Researchers measured Mg2SiO4 (γ) and found that its elastic constant C44 is 126 GPa.

Researchers measured Cr (cubic, 298 K) and found that its elastic constant C44 is 99 GPa.

Researchers measured ZnS (zincblende, 298 K) and found that its elastic constant C44 is 44.3 GPa.

Researchers measured NH4Cl (solid, 290 K) and found that its elastic constant C44 is 9.03 GPa.